formula & method & melting point [°C] \\
\hline
K2LaI5 & experiment & 527 \\
K2PdCl4 & experiment & 524 \\
SbBr3 & experiment & 90 \\
NaNO3 (soda niter) & experiment & 306.8 \\
FeCl3(H2O)6 (congruent, hydrate in water system) & experiment & 37 \\
CoI2 (α, in vacuum) & experiment & 515 \\
ZrC (Fm-3m, B1) & experiment & 3420 \\
P7N7F14 & experiment & -61 \\
H2SeO4 & experiment & 62 \\
NbO1.006 (congruently melting composition) & experiment & 1940 \\
CsUF5 (congruent) & experiment & 735 \\
H2SeO4(H2O)4 & experiment & -50.5 \\
Tl4SnSe4 (congruent) & experiment & 425.9 \\
K & experiment & 64 \\
Na2S(H2O)5.5 & experiment & 98 \\
Be3TiO5 & experiment & 1800 \\